Na2S2O3 (1s, for Na) by measurement -> core-level binding energy 1071.6 eV